## SiC (alpha, 1773 K)
Measured results
Young's modulus: 441 GPa